When CaCu(AsO4)(OH) (P212121, at 589 nm, conichalcite, greatest principal value) is measured, the refractive index is 1.846. Researchers measured As38.7Se61.3 (amorphous, infrared glass) and found that its refractive index is 2.79. Researchers measured NiSeO3(H2O)2 (P21/c, at 589 nm, ahlfeldite, least principal value) and found that its refractive index is 1.703. When KAlSi3O8 (at 589 nm, adularia, natural, 90.5 mol% Or, 8.3% Ab, least principal value) is measured, the refractive index is 1.5192. Researchers measured (NH4)2UO2(SO4)2(H2O)2 (at 589 nm, greatest principal value) and found that its refractive index is 1.6. When VO2 (at 3400 nm, probably evaporated film) is measured, the refractive index is 2.76. Researchers measured SiO2 (amorphous, at 138735 nm) and found that its refractive index is 1.963. Researchers measured Ca2MgSi2O7 (P-421m, at 589 nm, akermanite, in the basal plane) and found that its refractive index is 1.631. Researchers measured Na2Ti2Si2O9 (at 589 nm, lorenzenite) and found that its refractive index is 2.01. Researchers measured ThSiO4 (P21/c, at 589 nm, β, monazite type (huttonite), synthetic, from α-ThSiO4 at 1400 C, least principal value) and found that its refractive index is 1.9. Researchers measured SiO2 (amorphous, film, LPCVD from TEOS at 700 C) and found that its refractive index is 1.46. When Ca(UO2)2(PO4)2(H2O)10 (autunite, red light, middle principal value) is measured, the refractive index is 1.572. When CaSO4 (CaSO4 II (anhydrite), average over directions) is measured, the refractive index is 1.587. Researchers measured Bi4Ge3O12 (at 633 nm) and found that its refractive index is 2.097. Researchers measured NaAl8V10O38(H2O)30 (P2/m, at 589 nm, vanalite, greatest principal value) and found that its refractive index is 1.735. Researchers measured Ca(UO2)2(AsO4)2(H2O)8 (at 589 nm, uranospinite, rhombic variety, middle principal value) and found that its refractive index is 1.582.